NaCl (derived from single-crystal elastic constants, along [100]) was studied experimentally, and its Young's modulus equals 44 GPa.

As measured, Cu (polycrystal, rolled) is found to have a Young's modulus of 125 GPa.

As measured, Al2O3 (polycrystal, α, 99.9% pure fiber, density 3.92 g/cm3) is found to have a Young's modulus of 414 GPa.

Al65Cu20Fe15 (icosahedral quasicrystal, 298 K) was studied experimentally, and its Young's modulus equals 168 GPa.

As measured, SrO (polycrystal, cubic, polycrystal average from single-crystal data, 293 K) is found to have a Young's modulus of 143 GPa.

As measured, Ru (hexagonal, 298 K) is found to have a Young's modulus of 465 GPa.

As measured, MgO (Fm-3m, NaCl type, along [110]) is found to have a Young's modulus of 313 GPa.

SiC (whisker, along its axis) was studied experimentally, and its Young's modulus equals 480 GPa.

As measured, C (polycrystal, diamond, free-standing MPACVD film, 150-180 um thick) is found to have a Young's modulus of 802 GPa.

Cu (along [111]) was studied experimentally, and its Young's modulus equals 191 GPa.

As measured, Al (polycrystal, hard drawn, approximate) is found to have a Young's modulus of 70 GPa.

Cu (commercially pure, C11000, 294 K) was studied experimentally, and its Young's modulus equals 110 GPa.